Reported measurements

[measured] CoSi2: melting point = 1330 °C
[measured] Pu: melting point = 640 °C
[measured] PF2(NCS): melting point = -95 °C
[measured] FeZn7 (incongruent, peritectic): melting point = 662 °C
[measured] TiAl (γ, ordered tetragonal): melting point = 1460 °C
[measured] K2SO4 (arcanite): melting point = 1070 °C
[measured] V2C (hexagonal, incongruent, peritectic): melting point = 2160 °C
[measured] KOH(H2O) (congruent, hydrate): melting point = 143 °C